Measured properties

Measurements on MgCl2(H2O)6 (at 589 nm, bischofite, middle principal value) yield a refractive index of 1.506. Measurements on NaClO4 (at 589 nm, orthorhombic, middle principal value) yield a refractive index of 1.4617. Measurements on CaMg0.247Fe0.706Mn0.046(CO3)2 (at 589 nm, ankerite, in the basal plane) yield a refractive index of 1.741. Measurements on KI (at 589 nm, cubic, 298 K) yield a refractive index of 1.665. By experiment, one obtains for LiNbO3 (at 1060 nm, in the basal plane) a refractive index of 2.233. By experiment, one obtains for K2PbCu4O2(SO4)4 (P21/c, at 589 nm, eleomelanite, natural crystal with minor Ca, middle principal value) a refractive index of 1.715. Measurements on ZnO (powder, average over directions) yield a refractive index of 2. Measurements on KNbO3 (at 430 nm, orthorhombic, middle principal value, 295 K) yield a refractive index of 2.4145.